Measured properties

[experimental] Hg3Se2Br2 (monoclinic): density = 7.577 g/cm³
[experimental] Lu2Si2O7 (Ce-doped scintillator): density = 6.2 g/cm³
[experimental] NaBeSi3O7(OH) (epididymite): density = 2.55 g/cm³
[experimental] CuAlSe2 (I-42d, chalcopyrite, 298 K): density = 4.69 g/cm³
[experimental] UO3 (α, hexagonal): density = 7.3 g/cm³
[experimental] (NH4)Fe(SO4)2(H2O)12 (Pa-3, lonecreekite): density = 1.71 g/cm³
[experimental] NaAgIn2GeS6 (monoclinic): density = 3.94 g/cm³
[experimental] PbMoO4 (wulfenite): density = 6.815 g/cm³
[experimental] Na3.26Sr2.74InP4 (hexagonal, 200 K): density = 3.16 g/cm³
[experimental] CdMoTeO6 (orthorhombic, calculated from X-ray cell): density = 5.6 g/cm³
[experimental] Li2NH (cubic): density = 1.48 g/cm³
[experimental] PbO (yellow): density = 9.642 g/cm³
[experimental] Ca2(HPO4)(SO4)(H2O)4 (Cc, ardealite): density = 2.3 g/cm³
[experimental] KCl0.422Br0.578 (cubic, 298 K): density = 2.453 g/cm³
[experimental] K2BaI4 (Eu2+-doped): density = 4.12 g/cm³
[experimental] Np (α, from crystal structure data): density = 20.45 g/cm³
[experimental] Pb3Sb8S15 (C2/c, fülöppite, calculated from X-ray cell): density = 5.23 g/cm³
[experimental] CdLa2Se4 (I-43d, Th3P4 type): density = 6.5 g/cm³
[experimental] CdGa2S4 (I-4, defect chalcopyrite, 298 K): density = 3.97 g/cm³
[experimental] GdB6 (cubic): density = 5.26 g/cm³
[experimental] Tm (P63/mmc, hcp, 298 K): density = 9.332 g/cm³
[experimental] Cu (relative density, deoxidised copper, 298 K): density = 8.9 g/cm³
[experimental] KLaO2 (R-3m, powder, α-NaFeO2 type, directly measured, not X-ray density): density = 4.68 g/cm³
[experimental] RbMnBr3 (P63/mmc, CsNiCl3 type, 298 K): density = 3.98 g/cm³
[experimental] ZnCO3 (R-3c, smithsonite, specific gravity, pure): density = 4.43 g/cm³
[experimental] CaCo0.5Re0.5O3 (perovskite, from unit-cell volume): density = 5.954 g/cm³
[experimental] NiAs (P63/mmc, nickeline, given as specific gravity): density = 7.78 g/cm³
[experimental] RbI: density = 3.55 g/cm³
[experimental] CuSnCrS4 (cubic, calculated from X-ray lattice parameter): density = 4.587 g/cm³
[experimental] KAu(CN)2 (R-3): density = 3.452 g/cm³
[experimental] PbCuNd(CO3)3(OH)(H2O)1.5 (Pnma, schuilingite-(Nd), measured specific gravity): density = 4.5 g/cm³
[experimental] Pt0.936Ni0.064: density = 20.8 g/cm³